| composition | refractive index, measured |
|---|---|
| LiNb0.08Ta0.92O3 (at 589.3 nm, along c, 293 K) | 2.1946 |
| YVO4 (I41/amd, at 808 nm, Nd-doped laser crystal, along c) | 2.1858 |